| compound | static permittivity, lab-measured |
|---|---|
| NH4H2PO4 (clamped, along a) | 56 |
| Al2O3 (ceramic, at 10 MHz, 96% alumina ceramic) | 9.6 |
| Sr5Ce2Ti8O25 (ceramic, at microwave frequency) | 143 |
| SmW0.5Ti1.5O6 (ceramic, at microwave frequency) | 39 |
| Gd2O3 (film, as-deposited ALD film) | 10 |
| PbMg0.24Nb0.48Ti0.28O3 (PMN-28%PT, along b) | 1090 |
| Sr0.5Ba0.5Nb2O6 (ceramic) | 971 |
| Bi0.44Na0.44Ba0.12TiO3 (ceramic, at 1 kHz) | 775 |
| KAlSi2O6 (leucite, at 1 MHz) | 6.8 |
| BaTiO3 (tetragonal, clamped, along c) | 109 |
| RbCl0.6Br0.4 (Fm-3m, NaCl structure) | 5.2 |
| Ge (at 3 GHz) | 16 |